Values from experiment

[lab-measured] TiO2 (rutile, maximum, interstitial, for Li): solid solubility = 2.5e+19 per cm³
[lab-measured] As2Se3 (amorphous, approximate, erfc profile extrapolated to surface, for Cu, 371.5 K): solid solubility = 1.1e+19 per cm³
[lab-measured] Si (for Sb, 1339 K): solid solubility = 3.1e+19 per cm³
[lab-measured] Si (intrinsic at diffusion temperature, for Cr, 1173 K): solid solubility = 7.2e+12 per cm³
[lab-measured] Si (heavily P-doped, 1e20 cm-3, for Co, 1073 K): solid solubility = 4.5e+14 per cm³
[lab-measured] Si (near the melting point, for O): solid solubility = 1.8e+18 per cm³
[lab-measured] SiC (P63mc, 6H, maximum, above 2500 C, for Cr): solid solubility = 3e+17 per cm³
[lab-measured] SiC (P63mc, (0001) face, 6H, silicon face, for N, 2273 K): solid solubility = 3e+20 per cm³
[lab-measured] Si (maximum, for P): solid solubility = 1e+21 per cm³
[lab-measured] Si (total Ag, including trapped atoms, for Ag, 1598 K): solid solubility = 9.2e+15 per cm³
[lab-measured] GaSb (approximate value, for Sn): solid solubility = 5e+17 per cm³
[lab-measured] Ge (for Cd, 1113 K): solid solubility = 2e+18 per cm³
[lab-measured] Si (some tabulated values extrapolated from lower temperatures, for Sb, 1473 K): solid solubility = 6e+19 per cm³
[lab-measured] Si (nominally undoped Si, for Li, 873 K): solid solubility = 5e+18 per cm³
[lab-measured] Ge (maximum, for H, 1210 K): solid solubility = 2e+15 per cm³
[lab-measured] Ge (for As, 1173 K): solid solubility = 6e+19 per cm³
[lab-measured] Si (maximum, for Cu): solid solubility = 2e+18 per cm³
[lab-measured] Si (maximum, for S): solid solubility = 3e+16 per cm³
[lab-measured] Ge (maximum, for Sb): solid solubility = 1e+19 per cm³
[lab-measured] Si (maximum, for P, 1423 K): solid solubility = 1.3e+21 per cm³
[lab-measured] Ge (maximum, for Ag, 948 K): solid solubility = 1e+15 per cm³
[lab-measured] Si (for N): solid solubility = 4.5e+15 per cm³
[lab-measured] Si (maximum, for Mn): solid solubility = 2e+16 per cm³
[lab-measured] Si (maximum, for Mo): solid solubility = 2e+14 per cm³